Values from experiment

In the laboratory, KH2AsO4 (at 486.1 nm, tetragonal, in the basal plane) shows a refractive index of 1.5762. In the laboratory, ZnS (approximate) shows a refractive index of 2.33.